Cu (298 K) by measurement -> Young's modulus 121 GPa
Ti (polycrystal, commercially pure TA2, static, 373 K) by measurement -> Young's modulus 102 GPa